Researchers measured KAlSi3O8 (microcline, printed as specific gravity) and found that its density is 2.6 g/cm³.
When Re (hcp) is measured, the density is 21.1 g/cm³.
Researchers measured SiC (whisker) and found that its density is 3.17 g/cm³.
Researchers measured Pb3Mn3TeP2O14 (trigonal, calculated from X-ray cell) and found that its density is 6.029 g/cm³.
Researchers measured ThO2 (thorianite, mineral, from specific gravity) and found that its density is 9.7 g/cm³.
Researchers measured K23Al33Si26P13O144(H2O)42 (zeolite P-L) and found that its density is 2.21 g/cm³.
Researchers measured Pu3In (Pm-3m, powder, AuCu3 type, incompletely ordered) and found that its density is 13.3 g/cm³.
When Tm (hcp) is measured, the density is 9.35 g/cm³.
Researchers measured Cu0.67Zn0.24Al0.09 (Cu-25.9Zn-4.0Al by weight) and found that its density is 7.94 g/cm³.
When KN3 is measured, the density is 2.045 g/cm³.
Researchers measured Fe3O4 (magnetite, natural material) and found that its density is 5.17 g/cm³.
When Au (wrought metal) is measured, the density is 19.3 g/cm³.
Researchers measured Na2B(OH)4Cl (P4/nmm, teepleite, measured specific gravity) and found that its density is 2.076 g/cm³.
Researchers measured UPb (I41/amd, powder, tetragonal, related to α-ThSi2, X-ray density) and found that its density is 13.27 g/cm³.
When HAl(UO2)4(PO4)4(H2O)16 (sabugalite, X-ray density) is measured, the density is 3.15 g/cm³.
Researchers measured Be (wire) and found that its density is 1.83 g/cm³.
When InAs (cubic, 293 K) is measured, the density is 5.672 g/cm³.
Researchers measured TlSCN (Pbcm, orthorhombic) and found that its density is 4.956 g/cm³.
When C (hexagonal, 293 K) is measured, the density is 2.25 g/cm³.
Researchers measured Y3Fe5O12 (garnet) and found that its density is 5.172 g/cm³.
Researchers measured Pb(BO2)2 (anhydrous, 293 K) and found that its density is 5.598 g/cm³.
When Y0.7Yb0.3AlO3 is measured, the density is 6.4 g/cm³.
When Yb (α (fcc), 298 K) is measured, the density is 6.972 g/cm³.
When Th2N2(NH) (powder, monoclinic) is measured, the density is 9.76 g/cm³.